Ti0.9Pt0.1 (bcc, as-cast) | lab-measured | superconducting temperature 4.4 K